Laboratory data

Measurements on TbB4 (298 K) yield a microindentation hardness of 18.6 GPa. By experiment, one obtains for Y2O3 (293 K) a microindentation hardness of 7.25 GPa. Measurements on Mo2B5 (load 0.5 N, 298 K) yield a microindentation hardness of 23 GPa. By experiment, one obtains for TaC (face-centred cubic) a microindentation hardness of 18 GPa.